Measured properties

ErMnO3 (P63cm, powder, hexagonal) | experimental | unit cell a = 6.12 Å, c = 11.395 Å
Al2Si2O5(OH)4 (kaolinite, triclinic) | experimental | unit cell a = 5.155 Å, b = 8.959 Å, c = 7.407 Å